| formula | resistivity [μΩ cm], experimental |
|---|---|
| Pd82Si18 (amorphous, metallic glass, 298 K) | 86.78 |
| VC0.46 (hexagonal, 293 K) | 152 |